| formula | melting point [°C], measured |
|---|---|
| NO3F (solid) | -181 |
| Bi4B2O9 (congruent) | 675 |
| LiNd(SO4)2 (incongruent) | 710 |
| TaN (at 0.1 MPa) | 3360 |
| Au2Bi (incongruent, peritectic) | 373 |
| Tl2CO3 | 272 |
| PI3 | 61 |
| CaBr2(H2O)6 | 34 |
| Mg12YZn (14H LPSO) | 554 |
| Re (P63/mmc, hcp) | 3190 |
| Ta4ZrC5 | 3940 |
| InPbTe2 (incongruent) | 650 |